Laboratory data

[lab-measured] GaP (at the band gap energy): refractive index = 3.5
[lab-measured] In0.53Al0.11Ga0.36As (film, at 1900 nm): refractive index = 3.3